Values from experiment

According to lab measurements, PbS2O3 (298 K) has a formation enthalpy of -161 kcal/mol.

According to lab measurements, BeS (F-43m, powder, sphalerite) has a formation enthalpy of -56 kcal/mol.

In the laboratory, PbCl2 (298 K) shows a formation enthalpy of -86 kcal/mol.

According to lab measurements, CoTiO3 (298 K) has a formation enthalpy of -292 kcal/mol.

According to lab measurements, Fe(OH)3 (298 K) has a formation enthalpy of -197 kcal/mol.

According to lab measurements, Be4B (298 K) has a formation enthalpy of -19 kcal/mol.

In the laboratory, NbOCl2 (298 K) shows a formation enthalpy of -185 kcal/mol.

According to lab measurements, RbF (Fm-3m, NaCl structure, 298 K) has a formation enthalpy of -132 kcal/mol.

In the laboratory, MnFe2O4 (298 K) shows a formation enthalpy of -293 kcal/mol.

In the laboratory, Tl2O shows a formation enthalpy of -42 kcal/mol.

According to lab measurements, CeZn4 has a formation enthalpy of -49 kcal/mol.

According to lab measurements, BeS (298 K) has a formation enthalpy of -56 kcal/mol.

In the laboratory, MnO2 (amorphous, 291 K) shows a formation enthalpy of -116 kcal/mol.

In the laboratory, Zn(NO3)2(H2O)4 (298.15 K) shows a formation enthalpy of -406 kcal/mol.

In the laboratory, VO2 (298 K) shows a formation enthalpy of -172 kcal/mol.

In the laboratory, Ba(CNO)2 (cyanate, 298 K) shows a formation enthalpy of -210 kcal/mol.

According to lab measurements, Au2Al (298 K) has a formation enthalpy of -25 kcal/mol.

According to lab measurements, AgReO4 (298 K) has a formation enthalpy of -176 kcal/mol.

In the laboratory, LiClO4 shows a formation enthalpy of -92 kcal/mol.

According to lab measurements, MgCO3 (298 K) has a formation enthalpy of -268 kcal/mol.

According to lab measurements, FeBr3 (298 K) has a formation enthalpy of -64 kcal/mol.

According to lab measurements, MgCl2(H2O)1 (298 K) has a formation enthalpy of -231 kcal/mol.

According to lab measurements, ThOI2(H2O)3.5 (298 K) has a formation enthalpy of -479 kcal/mol.

In the laboratory, ZnBr2(H2O)2 (298.15 K) shows a formation enthalpy of -224 kcal/mol.